Laboratory data

## W2O5 (298 K)
Measured results
formation enthalpy: -337.9 kcal/mol

## Li2SO4 (β, 298 K)
Measured results
formation enthalpy: -342.83 kcal/mol